| composition | optical gap [eV], experimental |
|---|---|
| EuO (absorption edge, Eu 4f to 5d, 300 K) | 1.12 |
| CaF2 (film, threshold electron energy for onset of energy loss, coincides with optical absorption edge, electron reflection drop) | 10.4 |
| SnO2 (film, sputtered in 2% O2/Ar at 500 C substrate, Tauc plot) | 3.9 |
| Se (amorphous, Tauc gap, approximate) | 2.0 |
| In2O3 (direct) | 3.7 |
| In0.18Ga0.82N (film, broad Urbach edge, optical absorption derivative) | 2.74 |
| Pb7S2Br10 (P63/m, approximate value, reflection spectra) | 2.0 |
| ZnO (P63mc, film, wurtzite, sol-gel, solution 1, preheated 300 C, not annealed, optical transmittance) | 3.36 |